According to lab measurements, V (industrially pure, softer grade) has a Poisson's ratio of 0.36.
According to lab measurements, HfO2 (film) has a Poisson's ratio of 0.27.